Task: give the experimental result for WSi2 (298 K).
Answer: formation enthalpy -22 kcal/mol